According to lab measurements, AgSbF6 (Ia-3, KSbF6 type, cubic) has a unit cell of a = 9.85 Å. According to lab measurements, Bi2Sr2Ca2Cu3O10 (pseudo-tetragonal Bi-2223, approximate, pseudo-tetragonal subcell) has a unit cell of a = 3.8 Å. According to lab measurements, In2.1Pb4Bi3.9Se13 has a unit cell of a = 22.273 Å, b = 27.488 Å, c = 4.142 Å. According to lab measurements, SnS (Fm-3m, NaCl type, 298 K) has a unit cell of a = 5.8 Å. According to lab measurements, Ge (Fd-3m, diamond, 300 K) has a unit cell of a = 5.657 Å. In the laboratory, ZnFe2O4 (spinel, 293 K) shows a unit cell of a = 8.4 Å. According to lab measurements, KClO4 (H0_5 type, cubic, 598 K) has a unit cell of a = 7.51 Å. According to lab measurements, CePt0.95Ga3.05 has a unit cell of a = 6.1 Å, b = 6.113 Å, c = 10.512 Å. According to lab measurements, NbN (powder, cubic, combustion-synthesized powder) has a unit cell of a = 4.385 Å. According to lab measurements, BeAl2O4 (chrysoberyl (olivine type)) has a unit cell of a = 5.476 Å, b = 9.404 Å, c = 4.427 Å. In the laboratory, Rh3In5As2 (cubic) shows a unit cell of a = 9.165 Å. In the laboratory, Ge (Fd-3m, diamond, 300 K) shows a unit cell of a = 5.646 Å. In the laboratory, CeC2 (tetragonal) shows a unit cell of c = 6.48 Å. According to lab measurements, K2(VO)2(P4O13) has a unit cell of a = 22.181 Å, b = 11.564 Å, c = 9.948 Å. According to lab measurements, Na0.49Ca0.51Al1.51Si2.49O8 (plagioclase, natural, triclinic) has a unit cell of a = 8.18 Å, b = 12.859 Å, c = 7.112 Å. According to lab measurements, Ba3P6O18(H2O)8 has a unit cell of a = 20.98 Å, b = 7.227 Å, c = 17.44 Å.